Values from experiment

In the laboratory, SiC (4H, acceptor, cubic site, for Al) shows a defect level above the valence band of 201 meV. According to lab measurements, GaAs0.62P0.38 (acceptor, Be-implanted and annealed, for Be) has a defect level above the valence band of 35 meV. According to lab measurements, GaP (acceptor on P site, low concentration, for Si) has a defect level above the valence band of 210 meV. According to lab measurements, Ge (acceptor, approximate value, for B) has a defect level above the valence band of 10 meV. According to lab measurements, GaN (acceptor, approximate, for Mg) has a defect level above the valence band of 170 meV. According to lab measurements, Ge (neutral acceptor, ionization energy, for Ga) has a defect level above the valence band of 11 meV. In the laboratory, InSb (F-43m, zincblende, acceptor, for Ge) shows a defect level above the valence band of 9.2 meV. According to lab measurements, GaAs (acceptor, As site, low temperature, for C) has a defect level above the valence band of 27 meV.